Values from experiment

Hg5Ga2Te8 (77 K) by measurement -> elastic constant C44 21.8 GPa